Experimental results

KCrO3F (tetragonal, in the basal plane) | measured | refractive index 1.6
ZnS (film, at 2000 nm, coating material, approximate wavelength (near infrared)) | measured | refractive index 2.2